Values from experiment

Q: What optical gap has been measured for BiTeBr (light polarised E parallel to c)?
A: 0.55 eV.